Reported measurements

By experiment, one obtains for Si (mean of several measurements, above about 800 C, for As) an activation energy of diffusion of 4.14 eV.

By experiment, one obtains for BaF2 (Fm-3m, fluorite, for F) an activation energy of diffusion of 1.6 eV.